Measured properties

By experiment, one obtains for Fe0.9Pd0.1 (polycrystal, for Fe, 1373 to 1523 K) a diffusion prefactor D0 of 0.79 cm²/s.
Measurements on CdS (interstitial, near 400 C, for Cu, 673 K) yield a diffusion prefactor D0 of 0.0002 cm²/s.